## CoMgSnO4 (Fd-3m, spinel)
Lab-measured results
unit cell: a = 8.642 Å

## KNdSiO4 (nepheline type)
Lab-measured results
unit cell: a = 10.89 Å, c = 8.85 Å